Measured properties

## Ba0.1La0.9CoO3 (relative to Fe metal; high-energy line, high-spin trivalent site, for Fe, 407 K)
Measured results
isomer shift: 0.38 mm/s